Measured properties

Si3N4 (α) was studied experimentally, and its bulk plasmon energy equals 24 eV. As measured, Si is found to have a bulk plasmon energy of 18 eV. As measured, Co is found to have a bulk plasmon energy of 21 eV. Ge (averaged over plasmon momenta, slightly above long-wavelength limit) was studied experimentally, and its bulk plasmon energy equals 16 eV. CsBr (Pm-3m, CsCl structure) was studied experimentally, and its bulk plasmon energy equals 11 eV. C (P63/mmc, graphite, sigma + pi plasmon, all valence electrons) was studied experimentally, and its bulk plasmon energy equals 27 eV. As measured, YBa2Cu4O8 (Y124, free carrier plasmon, not the valence plasmon, in the basal plane) is found to have a bulk plasmon energy of 1.4 eV. Si (crystalline) was studied experimentally, and its bulk plasmon energy equals 17 eV. As measured, Bi2Sr2CaCu2O8 (charge-carrier plasmon, not valence plasmon, at q = 0.1 1/A, in the basal plane) is found to have a bulk plasmon energy of 1 eV. As measured, Be (small-q limit) is found to have a bulk plasmon energy of 19 eV. Cr2GeC was studied experimentally, and its bulk plasmon energy equals 22 eV. Al was studied experimentally, and its bulk plasmon energy equals 15 eV. C (graphite, loss maximum after inelastic background subtraction) was studied experimentally, and its bulk plasmon energy equals 25 eV. C (Fd-3m, diamond, crystalline) was studied experimentally, and its bulk plasmon energy equals 34 eV. As measured, ZrSe2 (pi plasmon only, q perpendicular to c, in the basal plane) is found to have a bulk plasmon energy of 3.8 eV. MoSe2 (pi plasmon only, q perpendicular to c, in the basal plane) was studied experimentally, and its bulk plasmon energy equals 8 eV. As measured, Al (film, approximate, metallic Al in AlOxNy film) is found to have a bulk plasmon energy of 15 eV. Al2O3 (approximate, oxidised aluminium overlayer) was studied experimentally, and its bulk plasmon energy equals 24 eV. As measured, Fe is found to have a bulk plasmon energy of 23 eV. As measured, K (film, volume plasmon, from optical measurements) is found to have a bulk plasmon energy of 3.7 eV. As measured, C (graphite, approximate, pi+sigma electron plasmon) is found to have a bulk plasmon energy of 25 eV. PbSe was studied experimentally, and its bulk plasmon energy equals 15 eV. As measured, C (film, evaporated carbon film) is found to have a bulk plasmon energy of 26 eV.